Laboratory data

SmNi2B2C by measurement -> Néel temperature 10 K
Bi2Mn4O10 (Pbam, mullite-type) by measurement -> Néel temperature 39 K
DyCoO3 (Pnma, GdFeO3 type, canted) by measurement -> Néel temperature 3.6 K
Yb3Pt4 (R-3) by measurement -> Néel temperature 2.4 K
Mn30Pd70 by measurement -> Néel temperature 235 K
DyCo2B2 (I4/mmm, ThCr2Si2 type) by measurement -> Néel temperature 9.3 K
NaNiF3 (Pnma, orthorhombic distorted perovskite) by measurement -> Néel temperature 149 K
FeGe (P6/mmm, hexagonal B35 (CoSn type)) by measurement -> Néel temperature 410 K
NiPS3 (C2/m, monoclinic, bulk, approximate) by measurement -> Néel temperature 155 K
CeCuGa3 by measurement -> Néel temperature 2.6 K
KMnF3 by measurement -> Néel temperature 86 K
Gd0.7La0.3 by measurement -> Néel temperature 120 K